The band-gap energy is 0 eV for OsZrP and 0 eV for Ni₃P.